In the laboratory, Tl2O (rhombohedral) shows a melting point of 579 °C.
According to lab measurements, V2O3 (R-3c, corundum) has a melting point of 1967 °C.